| formula | diffusion coefficient [cm²/s], experimental |
|---|---|
| Ti0.965V0.035 (β, partial coefficient in chemical diffusion, for Ti, 1523 K) | 1.31e-09 |
| Pb (chemical diffusion, dilute In, for In, 525 K) | 3.5e-11 |